Reported measurements

[measured] KCa2Fe4As4F2 (I4/mmm, 12442 type): unit cell = a = 3.868 Å, c = 31.007 Å
[measured] Si3N4 (P63/m, powder, β): unit cell = c = 2.909 Å
[measured] In0.048Ga0.952As (powder, layer removed from substrate, unstrained; composition derived from Vegard's law): unit cell = a = 5.673 Å
[measured] Pd0.17Zn0.83 (gamma-brass type): unit cell = a = 9.07 Å
[measured] AlSr2Ca3Cu4O11 (tetragonal, oxygen content 11+delta): unit cell = a = 3.839 Å, c = 17.72 Å
[measured] DyNbO4 (M (monoclinic)): unit cell = a = 5.32 Å, b = 11 Å, c = 5.07 Å
[measured] Be2C (cF12): unit cell = a = 4.34 Å
[measured] Ni2MnAl (B2/L2_1, slow-cooled, partly disordered): unit cell = a = 5.821 Å
[measured] NaAlSi3O8 (low albite, triclinic, C-1 setting): unit cell = a = 8.142 Å, b = 12.785 Å, c = 7.159 Å
[measured] HoP (Fm-3m, powder, NaCl type): unit cell = a = 5.627 Å
[measured] VO (cubic): unit cell = a = 4.081 Å
[measured] CaFe2As2 (tetragonal): unit cell = a = 3.887 Å
[measured] CsHSO4 (I41/amd, powder, I): unit cell = a = 5.729 Å, c = 14.21 Å
[measured] Mg2PN3 (wurtzite-related): unit cell = a = 9.759 Å, b = 5.635 Å, c = 4.743 Å
[measured] KCrV2O7 (powder, monoclinic): unit cell = c = 6.892 Å
[measured] LiSi2N3 (orthorhombic wurtzite-type): unit cell = a = 9.222 Å, b = 5.296 Å, c = 4.78 Å
[measured] ZnFe(SO4)2(OH)(H2O)4 (chaidamuite): unit cell = a = 9.759 Å, b = 7.134 Å, c = 7.335 Å
[measured] SiO2 (low-temperature quartz): unit cell = a = 4.91 Å, c = 5.41 Å
[measured] Na2SO4 (thenardite): unit cell = a = 9.75 Å, b = 12.29 Å, c = 5.85 Å
[measured] CaCl2(H2O)6: unit cell = a = 7.86 Å
[measured] P4W8O32: unit cell = a = 5.285 Å, b = 6.569 Å, c = 17.351 Å
[measured] Ga2Te3 (approximately zincblende type (B3)): unit cell = a = 5.89 Å
[measured] Al5Ir (decagonal quasicrystal, rounded period along tenfold axis, along c): unit cell = c = 16 Å
[measured] CrS (P63/mmc, NiAs type, composition may deviate from nominal): unit cell = a = 3.46 Å, c = 5.76 Å
[measured] GaNCr3 (Pm-3m, cubic antiperovskite): unit cell = a = 3.879 Å
[measured] LaNi0.4Ga3.6 (I4/mmm, BaAl4 type): unit cell = a = 4.371 Å, c = 10.4 Å
[measured] Zn2VO4 (Fd-3m, spinel): unit cell = a = 8.4 Å
[measured] Ba2UFeO6 (Fm-3m, perovskite): unit cell = a = 8.361 Å
[measured] Rh2MnIn (B2 (disordered Heusler), doubled cell, 2a of the B2 cell): unit cell = a = 6.287 Å
[measured] PbO (yellow orthorhombic): unit cell = c = 5.891 Å
[measured] KSeH (rhombohedral, hexagonal cell, 298 K): unit cell = a = 5.13 Å, c = 10.2 Å
[measured] NbO2 (tetragonal, subcell; superstructure c is 2 times larger): unit cell = c = 2.988 Å